Experimental results

Task: give the experimental result for Bi2Sr2CaCu2O8 (Bi2212).
Answer: superconducting temperature 84 K

Q: What superconducting temperature has been measured for HgBa2CaCu2O6 (tetragonal, unspecified oxygen excess)?
A: 123 K.

Q: What superconducting temperature has been measured for Ce3PdIn11 (P4/mmm)?
A: 0.42 K.

Q: What superconducting temperature has been measured for Ba(Fe0.92Co0.08)2As2 (annealed two weeks at 800 C)?
A: 25 K.

Task: give the experimental result for BaPt3.75Au0.25Ge12 (filled skutterudite, in 2 mT field).
Answer: superconducting temperature 5.05 K

Q: What superconducting temperature has been measured for HgBa2Ca2Cu3O8 (Hg-1223, nominal formula)?
A: 135 K.

Task: give the experimental result for ErRh4B4 (reentrant superconductor).
Answer: superconducting temperature 8.6 K

Task: give the experimental result for La1.83Sr0.17CuO4 (maximum Tc).
Answer: superconducting temperature 38 K